Values from experiment

AgCrSe2 (powder, for Cr) | experimental | ordered moment 2.55 μB
NiCo (for Ni) | experimental | ordered moment 0.6 μB
Pd2MnAl (disordered, for Mn) | experimental | ordered moment 4.4 μB
Cr (bulk antiferromagnetic, approximate, for Cr) | experimental | ordered moment 0.6 μB